- Gd2O2SO4 (powder): Néel temperature (experimental) 4.5 K
- GdBrH2: Néel temperature (experimental) 2.5 K
- MnTe (hexagonal layer Mn lattice): Néel temperature (experimental) 307 K
- PuRh3: Néel temperature (experimental) 6.6 K
- DySb: Néel temperature (experimental) 9.5 K
- Cr (bcc, incommensurate spin-density wave): Néel temperature (experimental) 310 K
- Zn3Mn (α): Néel temperature (experimental) 150 K
- ZnFe2O4 (Fd-3m, normal spinel): Néel temperature (experimental) 9 K